Ni3S4 (Fd-3m, polydymite) | lab-measured | unit cell a = 9.46 Å
NbTc3 (I-43m, A12) | lab-measured | unit cell a = 9.625 Å
CaSnSiO5 (malayaite, natural) | lab-measured | unit cell a = 7.149 Å, b = 8.906 Å, c = 6.667 Å
Cu2CdSiS4 (orthorhombic, low-temperature modification) | lab-measured | unit cell b = 6.486 Å
Cu3AsS4 (enargite) | lab-measured | unit cell a = 7.43 Å, b = 6.46 Å, c = 6.18 Å
Ba(Tm0.5Pa0.5)O3 (perovskite, (NH4)3FeF6 structure) | lab-measured | unit cell a = 8.692 Å
Ag2S (α, monoclinic) | lab-measured | unit cell a = 4.23 Å, b = 6.91 Å, c = 7.87 Å
Al0.8SbV0.2O4 (tetragonal) | lab-measured | unit cell a = 4.523 Å, c = 2.975 Å
Cd0.1Zn0.9S (film, cubic, nanocrystalline, about 2 nm crystallites, single broad peak) | lab-measured | unit cell a = 5.499 Å
Nd8Mn2(SiO4)6O2 (P63/m, apatite) | lab-measured | unit cell a = 9.499 Å, c = 6.944 Å
ScB2 (P6/mmm, AlB2 type, 298 K) | lab-measured | unit cell a = 3.147 Å, c = 3.516 Å
Al2O3 (hexagonal, 1773 K) | lab-measured | unit cell a = 4.822 Å
Gd (P63/mmc, hcp, 293 K) | lab-measured | unit cell c = 5.777 Å
Fe2Nb (P63/mmc, powder, C14 Laves) | lab-measured | unit cell a = 4.838 Å, c = 7.885 Å
Rb2NbCl6 (Fm-3m, K2PtCl6 type) | lab-measured | unit cell a = 10.046 Å
V3Si (cubic) | lab-measured | unit cell a = 4.725 Å
PbAl3(AsO4)(SO4)(OH)6 (hidalgoite) | lab-measured | unit cell a = 7.04 Å, c = 16.99 Å
(NH4)2In2Sn2Se8 (monoclinic) | lab-measured | unit cell a = 7.81 Å, b = 12.465 Å, c = 18.366 Å
Lu2Sn2O7 (Fd-3m, pyrochlore) | lab-measured | unit cell a = 10.294 Å
Fe1.9Mn1.1Al (Fm-3m, polycrystal, L2_1, nominal composition) | lab-measured | unit cell a = 5.816 Å
Mg2MnO2(BO3) (takéuchiite) | lab-measured | unit cell a = 27.585 Å, b = 12.561 Å, c = 6.027 Å
LiPN2 (tetragonal) | lab-measured | unit cell a = 4.566 Å, c = 7.145 Å
Pd8As3 (P-3, stillwaterite) | lab-measured | unit cell a = 7.426 Å, c = 10.316 Å
RbBr | lab-measured | unit cell a = 6.9 Å